Experimental results

Co2U (cF24) | experimental | unit cell a = 7 Å
Na3AlP2 (orthorhombic, alternative setting, a and b interchanged) | experimental | unit cell a = 6.773 Å, b = 13.194 Å, c = 6.077 Å
Ba1.25Mn8O16 (hollandite) | experimental | unit cell a = 10.052 Å, b = 2.858 Å, c = 9.763 Å
RbF (cubic) | experimental | unit cell a = 5.651 Å
Ca3SnNiGe3O12 (garnet) | experimental | unit cell a = 12.43 Å
Ga6Mn7 (R3m, λ, Al8Cr5 type) | experimental | unit cell a = 12.588 Å
Mg2SiO4 (Fd-3m, γ, spinel type (ringwoodite)) | experimental | unit cell a = 8.065 Å
Sr4NaLiNb10O30 (orthorhombic, orthorhombic superstructure cell, 298 K) | experimental | unit cell a = 34.8 Å, b = 17.4 Å, c = 7.76 Å
Nb2SnC (P63/mmc) | experimental | unit cell a = 3.2 Å, c = 13.8 Å
Mn (cubic) | experimental | unit cell a = 8.931 Å
W5Si3 (I4/mcm, tetragonal) | experimental | unit cell a = 9.654 Å, c = 4.969 Å
Na2S2O6 (K1_1 type) | experimental | unit cell a = 9.09 Å, c = 5.91 Å